Reported measurements

[measured] Al2O3 (sapphire, along c, 366 K): thermal conductivity = 27.7 W/(m K)
[measured] KCl (typical, depends on purity and specimen size, 1 K): thermal conductivity = 30 W/(m K)
[measured] LiCaAlF6 (colquiriite, Cr3+-doped laser crystal): thermal conductivity = 5.14 W/(m K)
[measured] Co (99.99%, annealed, 100 K): thermal conductivity = 170 W/(m K)